Laboratory data

[measured] Si (intrinsic, inert ambient, for Sb): diffusion prefactor D0 = 0.214 cm²/s
[measured] Ge (for Ge, 702 to 1177 K): diffusion prefactor D0 = 25.4 cm²/s
[measured] Ni0.4876Ga0.5124 (polycrystal, for Ni, 1083 to 1384 K): diffusion prefactor D0 = 0.787 cm²/s
[measured] Ti (Im-3m, β (bcc), for Ti): diffusion prefactor D0 = 1 cm²/s